Measured properties

[experimental] Ta2VSn (Pm-3n, polycrystal, beta-W type): unit cell = a = 5.174 Å
[experimental] CuAl2O4 (Fd-3m, spinel): unit cell = a = 8.07 Å
[experimental] Pr3Pd20Ge6 (Fm-3m, Cr23C6 type): unit cell = a = 12.445 Å
[experimental] Nb2O5 (H, 298 K): unit cell = b = 3.822 Å
[experimental] Fe2.19Zr0.81 (P63/mmc, MgNi2 type): unit cell = a = 4.962 Å, c = 16.2 Å
[experimental] TiS2 (P-3m1, 1T): unit cell = c = 5.694 Å
[experimental] V3S (β, tetragonal): unit cell = a = 9.381 Å, c = 4.663 Å
[experimental] Mg1.05Fe1.9V0.05O4 (Fd-3m, spinel, slowly cooled): unit cell = a = 8.376 Å
[experimental] Ca1.007Mg0.451Fe0.502Mn0.040(CO3)2 (R-3, ankerite): unit cell = a = 4.824 Å, c = 16.122 Å
[experimental] SrZrO3: unit cell = a = 4.088 Å
[experimental] ThOSe (P4/nmm, PbFCl type): unit cell = a = 4.04 Å, c = 7.02 Å
[experimental] V40Ti26Cr34 (Im-3m, bcc): unit cell = a = 3.033 Å
[experimental] Sr0.75Ba0.25Nb2O6 (tetragonal): unit cell = a = 12.43 Å, c = 3.913 Å
[experimental] AlAs (F-43m, zincblende, 77 K): unit cell = a = 5.66 Å
[experimental] Fe (α): unit cell = a = 2.87 Å
[experimental] FeRh2S4 (Fd-3m, spinel, impure sample): unit cell = a = 9.8 Å
[experimental] Al74Pd16Os10 (1/0 cubic approximant, doubled cell): unit cell = a = 15.5 Å
[experimental] LaCu2Mg (P63/mmc, ZrPt2Al type): unit cell = a = 4.67 Å, c = 8.873 Å
[experimental] NH4Cl (Pm-3m, α, CsCl type): unit cell = a = 3.859 Å
[experimental] Mn3Ga5 (tetragonal): unit cell = a = 12.5 Å, c = 25 Å
[experimental] MnO (Fm-3m, rock-salt, chemical unit cell, not magnetic cell, 80 K): unit cell = a = 4.43 Å
[experimental] K3BP2 (monoclinic): unit cell = a = 9.362 Å, b = 8.894 Å, c = 9.013 Å
[experimental] NH4H2PO4 (from 2d of (200)): unit cell = a = 7.5 Å
[experimental] LaGa0.43Sn0.39Sb2 (LaSn0.75Sb2 type): unit cell = a = 4.373 Å, b = 23.029 Å, c = 4.42 Å